Values from experiment

compound, source, band gap [eV]
"B (R-3m, β-rhombohedral)", experimental, 1.56
BiYWO6, experimental, 2.71
SrSnO3 (approximate value), experimental, 4.0
"InAs (direct, at the zone centre)", experimental, 0.42